Experimental results

Cu2O (298 K) | lab-measured | formation enthalpy -39.8 kcal/mol
Ca3Sb2 (298 K) | lab-measured | formation enthalpy -174 kcal/mol
TeCl4 | lab-measured | formation enthalpy -77.38 kcal/mol
CoCl2(H2O)6 (298.15 K) | lab-measured | formation enthalpy -505.6 kcal/mol